Measured properties

[experimental] ZnGa2Se4 (defect stannite type, tetragonal, to defect NaCl-type cubic; onset, phases coexist to 18.5 GPa): transition pressure = 15.5 GPa